Reported measurements

GaAs (direct gap, 300 K) by measurement -> temperature slope of the gap -0.45 meV/K
In2O3 (cubic) by measurement -> temperature slope of the gap -0.8 meV/K
Si (resistivity) by measurement -> temperature slope of the gap -0.3 meV/K
GeTe (2e+20 carriers per cm³, p-type, degenerate, tunnelling) by measurement -> temperature slope of the gap -0.2 meV/K
GaAs (F-43m, zincblende, 300 K) by measurement -> temperature slope of the gap -0.39 meV/K
AlP (zincblende, 300 K) by measurement -> temperature slope of the gap -0.26 meV/K
PtS2.06 by measurement -> temperature slope of the gap -0.37 meV/K
InP (F-43m, zincblende, 300 K) by measurement -> temperature slope of the gap -0.29 meV/K